Values from experiment

- Al (film, 1000 nm thick, on Si): Young's modulus (measured) 69.3 GPa
- ZrB2: Young's modulus (measured) 490 GPa
- Cu0.71Zn0.29 (298 K): Young's modulus (measured) 104 GPa
- BN (ceramic, hexagonal, hot-pressed, parallel to pressing direction, 1273 K): Young's modulus (measured) 11 GPa